Measured properties

MgSiO3 (perovskite (orthorhombic), 298 K) by measurement -> formation enthalpy -1445.1 kJ/mol
Al2O3 (amorphous, 298 K) by measurement -> formation enthalpy -1632 kJ/mol
MgCO3(H2O)3 (nesquehonite, 298 K) by measurement -> formation enthalpy -1977.3 kJ/mol
Na2SiO3 (Cmc21, orthorhombic, 298 K) by measurement -> formation enthalpy -1561.5 kJ/mol
AgI by measurement -> formation enthalpy -63 kJ/mol
(NH4)3AsO4 (298.15 K) by measurement -> formation enthalpy -1286.2 kJ/mol
FeSO4(NH3)3 (298 K) by measurement -> formation enthalpy -1286.2 kJ/mol
NbCl2.67 (hexagonal) by measurement -> formation enthalpy -538 kJ/mol
NbBr5 (298 K) by measurement -> formation enthalpy -556.2 kJ/mol
P4O10 (298 K) by measurement -> formation enthalpy -3110 kJ/mol
LaBr3 by measurement -> formation enthalpy -907.2 kJ/mol
ZrO(NO3)2(H2O)2 (298 K) by measurement -> formation enthalpy -1910 kJ/mol
Cu2Se (298 K) by measurement -> formation enthalpy -59.4 kJ/mol
UAl4 (Imma, D1b, 298 K) by measurement -> formation enthalpy -124 kJ/mol
CuF2 by measurement -> formation enthalpy -533 kJ/mol
Tm2O3 (cubic, 298 K) by measurement -> formation enthalpy -1888 kJ/mol
AgBr (cubic, 298 K) by measurement -> formation enthalpy -100.7 kJ/mol
Li3B5O8(OH)2 (II) by measurement -> formation enthalpy -4723.8 kJ/mol
MnO(OH) (monoclinic, 298 K) by measurement -> formation enthalpy -577 kJ/mol
SnTe by measurement -> formation enthalpy -60.67 kJ/mol
Sc2(SO4)3 by measurement -> formation enthalpy -3688 kJ/mol
ZnSiO3 by measurement -> formation enthalpy -1262 kJ/mol
MgSO4(H2O)7 (epsomite) by measurement -> formation enthalpy -3384 kJ/mol
MgWO4 (298.15 K) by measurement -> formation enthalpy -1515.9 kJ/mol
MnS (298 K) by measurement -> formation enthalpy -207.1 kJ/mol
Ta2C (cph metal sublattice, 298 K) by measurement -> formation enthalpy -210 kJ/mol
WCl6 (cubic) by measurement -> formation enthalpy -620 kJ/mol
NdAlO3 (perovskite, 298 K) by measurement -> formation enthalpy -1794.1 kJ/mol
NiSO4(H2O)6 (retgersite (α), 298 K) by measurement -> formation enthalpy -2683.4 kJ/mol
SeCl4 (298 K) by measurement -> formation enthalpy -183.3 kJ/mol
TiB2 by measurement -> formation enthalpy -298.9 kJ/mol
Fe3O4 (cubic, 298 K) by measurement -> formation enthalpy -1120.5 kJ/mol